In the laboratory, Ga0.90Al0.10Sb (film, n-type, Te-doped, apparent mobility, Hall, 300 K) shows an electron mobility of 650 cm²/(V s).
According to lab measurements, AgInSe2 (I-42d, chalcopyrite, n-type) has an electron mobility of 600 cm²/(V s).
In the laboratory, InAs0.9P0.1 (film, n-type, 5e15 to 1e16 per cm3, single-crystal epitaxial film 50-150 um thick, 77 K) shows an electron mobility of 50000 cm²/(V s).
In the laboratory, ZnO (electron concentration above 1e21 cm-3) shows an electron mobility of 20 cm²/(V s).
According to lab measurements, SnO2 (film, doped with 0.6-2.7 at.% Sb, pyrolytic film) has an electron mobility of 23 cm²/(V s).
In the laboratory, CoSb2.75Ge0.125Te0.125 (Im-3, polycrystal, 3e+19 carriers per cm³, skutterudite, n-type, Hall, 298 K) shows an electron mobility of 15.5 cm²/(V s).
According to lab measurements, GaAs (film, 1e+15 carriers per cm³, n-type, MOCVD, V/III 7.5, 77 K) has an electron mobility of 1643 cm²/(V s).
According to lab measurements, GaAs (1e+17 carriers per cm³, doping 1e17 cm-3, read from mobility-doping curves) has an electron mobility of 5000 cm²/(V s).
In the laboratory, GaN (film, 2e+17 carriers per cm³, NH3-MBE epilayer about 1 um thick, highest value, background doping, 298 K) shows an electron mobility of 300 cm²/(V s).
In the laboratory, GaSb (drift, 300 K) shows an electron mobility of 5000 cm²/(V s).
According to lab measurements, In2O3 (film, Sn-doped (10 wt% SnO2 target), annealed in N2 at 550 C) has an electron mobility of 40 cm²/(V s).
According to lab measurements, Si (intrinsic) has an electron mobility of 1450 cm²/(V s).
According to lab measurements, Bi2S2.91Cl0.09 (Pnma, polycrystal, 2.2e+19 carriers per cm³, orthorhombic, n-type, textured, SPS-sintered, >90% dense, measured perpendicular to pressing direction, 298 K) has an electron mobility of 36.3 cm²/(V s).
In the laboratory, GaSb (zincblende, 300 K) shows an electron mobility of 5000 cm²/(V s).
According to lab measurements, GaAs (semi-insulating, Cr-doped, Hall, 420 K) has an electron mobility of 3500 cm²/(V s).
In the laboratory, Pb0.99Gd0.01Te (n-type, at low temperature, Hall) shows an electron mobility of 4000000 cm²/(V s).